Measured properties

Task: give the experimental result for Ca2B5O9Cl(H2O) (parahilgardite).
Answer: density 2.71 g/cm³

Q: What density has been measured for Pr2Fe14B (tetragonal)?
A: 7.49 g/cm³.

Q: What density has been measured for Nd2O3 (hexagonal)?
A: 7.28 g/cm³.

Q: What density has been measured for S4N4?
A: 2.23 g/cm³.

Q: What density has been measured for TiSi2 (orthorhombic)?
A: 4 g/cm³.

Q: What density has been measured for NaAlSi2O6(H2O)3 (gmelinite)?
A: 2.1 g/cm³.

Q: What density has been measured for Mn3P2 (291 K)?
A: 5.12 g/cm³.

Task: give the experimental result for MnS2 (Pa-3, hauerite (pyrite type), calculated from lattice constants).
Answer: density 3.444 g/cm³